In the laboratory, FeZn10 (incongruent (peritectic)) shows a melting point of 672 °C.
In the laboratory, LaAg (congruent) shows a melting point of 886 °C.
According to lab measurements, NH4V(SO4)2(H2O)12 (alum, cubic, melts in its water of crystallization) has a melting point of 45 °C.
According to lab measurements, Pb5Sb4S11 (boulangerite, incongruent, to Pb3Sb4S9 and melt) has a melting point of 638 °C.